Q: What hole mobility has been measured for InP (1e+17 carriers per cm³, p-type, carriers is acceptor doping, 300 K)?
A: 150 cm²/(V s).

Task: give the experimental result for FeSi2 (film, β, p-type polycrystalline film, ion-beam synthesised on Si(100), 300 K).
Answer: hole mobility 450 cm²/(V s)

Task: give the experimental result for InSb (300 K).
Answer: hole mobility 850 cm²/(V s)

Q: What hole mobility has been measured for ZnTe (cubic)?
A: 130 cm²/(V s).

Task: give the experimental result for GaAs (film, 1.9e+19 carriers per cm³, p-type, MLE grown at 600 C, no illumination, Hall).
Answer: hole mobility 56 cm²/(V s)

Task: give the experimental result for GaSb (polycrystal, 2.7e+16 carriers per cm³, p-type, Te-compensated, 300 K).
Answer: hole mobility 129.35 cm²/(V s)

Q: What hole mobility has been measured for PbSe (Fm-3m, NaCl type)?
A: 930 cm²/(V s).

Task: give the experimental result for InAs (undoped, low field).
Answer: hole mobility 450 cm²/(V s)

Task: give the experimental result for GaSb (polycrystal, 3.5e+13 carriers per cm³, p-type, Te-compensated, 77 K).
Answer: hole mobility 48.15 cm²/(V s)

Task: give the experimental result for Sb2Te3 (film, 3.4e+19 carriers per cm³, p-type, (00l)-oriented film, in the basal plane, 298 K).
Answer: hole mobility 176 cm²/(V s)

Q: What hole mobility has been measured for Mg2Sn (Fm-3m, antifluorite, 300 K)?
A: 260 cm²/(V s).

Q: What hole mobility has been measured for InSb (298 K)?
A: 800 cm²/(V s).